Experimental results

Al (dilute, for Au) was studied experimentally, and its diffusion prefactor D0 equals 0.13 cm²/s. Fe (α, for Co, 1073 to 1773 K) was studied experimentally, and its diffusion prefactor D0 equals 6.6 cm²/s.